Laboratory data

| compound | Vickers hardness [GPa], measured |
|---|---|
| VN (film) | 16 |
| CuO | 1.75 |
| SiO2 (quartz) | 10.98 |
| C (diamond) | 115 |
| Zr0.7856Y0.2144O1.8928 (cubic, 20 wt% Y2O3 stabilized, 298 K) | 16.1 |
| Mo2C (298 K) | 15.5 |
| Mo0.2Nb0.2Ta0.2Ti0.2W0.2Si2 (P6222, C40, approximate value) | 12 |
| SiC (ceramic, hot-pressed, 295 K) | 17.9 |
| TiC (approximate value) | 35 |
| Cr2AlC (polycrystal, 211 MAX phase, load 10 N, grain size 10-40 um) | 4.9 |
| Pb | 0.04 |
| SiC | 35 |
| SiC (ceramic, 2.5 wt% AlN additive, hot pressed 2200 C, mixed polytypes) | 22.9 |
| Sn3N4 (Fd-3m, γ, spinel) | 11 |
| BN (cubic) | 63 |
| SiC (ceramic, reaction sintered, may contain free Si) | 25.4 |
| NbC ((100) face, Meyer hardness, 1.08 HV, load about 2 N) | 25.92 |
| Si3N4 (ceramic, commercial sintered grade AS800, 298 K) | 13.6 |
| C (Fd-3m, (111) face, diamond, synthetic type Ib, 4.91 N load, corrected for indenter elastic deformation) | 79.7 |
| Al2O3 (ceramic, 99.98% alumina, specific gravity 3.95) | 20.6 |
| Si3N4 (ceramic, sintered, 50-400 N loads, 298 K) | 10.4 |
| Cr2AlC (polycrystal) | 5.5 |
| GaN ((0001) face, α, 298 K) | 18 |
| LaB6 | 24.8 |